Laboratory data

| composition | heat capacity [J/(mol K)], experimental |
|---|---|
| Si (298 K) | 19.85 |